In the laboratory, KNO3 (Pnma, at 589 nm, orthorhombic, middle principal value) shows a refractive index of 1.5038.

According to lab measurements, LiTaO3 (typical value, along c) has a refractive index of 2.188.

According to lab measurements, CdTe (at 10000 nm, 298 K) has a refractive index of 2.69.

According to lab measurements, Gd2(MoO4)3 (at 532.1 nm, along b) has a refractive index of 1.8545.

According to lab measurements, Be3Al2Si6O18 (at 589 nm, beryl, flux-grown synthetic emerald, in the basal plane) has a refractive index of 1.565.

According to lab measurements, MgFe2O4 (Fd-3m, magnesioferrite, approximate, artificial) has a refractive index of 2.38.

According to lab measurements, Pb2SO4F2 (at 589 nm, middle principal value) has a refractive index of 1.873.

According to lab measurements, CdTe (at 10000 nm) has a refractive index of 2.65.

According to lab measurements, NaCl (Fm-3m, at 1555.2 nm, rock salt, relative to air, 293 K) has a refractive index of 1.5281.

In the laboratory, CdTe (at 2000 nm, 83.9 K) shows a refractive index of 2.6962.

According to lab measurements, Zn2Mn4O8(H2O) (I41/amd, at 589 nm, hydrohetaerolite, in the basal plane) has a refractive index of 2.26.

According to lab measurements, CdS (at 1500 nm, along c, 293 K) has a refractive index of 2.312.

In the laboratory, Si (at 488 nm, 298 K) shows a refractive index of 4.4.

In the laboratory, CdS (at 3390 nm, along c) shows a refractive index of 2.29.

In the laboratory, CeO2 (film, sol-gel coating) shows a refractive index of 2.11.

According to lab measurements, Tl2Mn(SO4)2(H2O)6 (P21/c, at 589.3 nm, schönite type, middle principal value, 298 K) has a refractive index of 1.5996.

In the laboratory, K2Si2O5 (amorphous, at 589 nm) shows a refractive index of 1.513.

In the laboratory, K2Ca(CO3)2 (at 589 nm, fairchildite, along c) shows a refractive index of 1.498.

According to lab measurements, InSb has a refractive index of 4.1.

In the laboratory, Si (Fd-3m, diamond) shows a refractive index of 3.44.

In the laboratory, V2O5 shows a refractive index of 2.42.

In the laboratory, MgSiO3 (at 589 nm, middle principal value) shows a refractive index of 1.653.

In the laboratory, Si3N4 (amorphous) shows a refractive index of 2.05.

In the laboratory, KAlSi3O8 (C2/m, at 589 nm, orthoclase, greatest principal value) shows a refractive index of 1.527.

In the laboratory, PbF2 (at 10000 nm) shows a refractive index of 1.6367.

According to lab measurements, TiO2 (I41/amd, powder, at 589 nm, anatase, average index) has a refractive index of 2.52.

According to lab measurements, SiO2 (P222, at 589 nm, tridymite (low, orthorhombic), middle principal value) has a refractive index of 1.47.

In the laboratory, CaF2 (at 589 nm, fluorspar) shows a refractive index of 1.434.

In the laboratory, HfOCl2(H2O)8 (at 589 nm, along c, 298 K) shows a refractive index of 1.543.

In the laboratory, PbO (at 589 nm, massicot, least principal value) shows a refractive index of 2.51.

According to lab measurements, NaAlSi3O8 (at 589 nm, analbite (triclinic, disordered), middle principal value) has a refractive index of 1.532.

In the laboratory, Ca2(UO2)(CO3)3(H2O)10 (at 589 nm, uranothallite, greatest principal value) shows a refractive index of 1.537.